Laboratory data

[measured] KAlSi3O8 (microcline, mean over 8 oxygen neighbours, for K-O): bond length = 2.92 Å
[measured] CuSiF6(H2O)4 (P21/c, for Cu-O): bond length = 1.97 Å
[measured] Ca(UO2)2(PO4)2(H2O)6 (meta-autunite, shorter uranyl bond, for U-O): bond length = 1.79 Å
[measured] SO3 (bridging oxygen within chain, chain-structure solid form, for S-O): bond length = 1.61 Å
[measured] K8Nb7P7O39 (P-1, shortest at P1 site, average structure of modulated phase, for P-O, 293 K): bond length = 1.479 Å
[measured] (NH4)2PO3F(H2O) (one of three inequivalent P-O bonds, for P-O): bond length = 1.506 Å
[measured] Ca0.49Mn0.50Mg0.01CO3 (kutnahorite, natural, disordered Ca-Mn distribution, for C-O): bond length = 1.285 Å
[measured] CaC2 (P21/c, CaC2 III, monoclinic, for C-C): bond length = 1.24 Å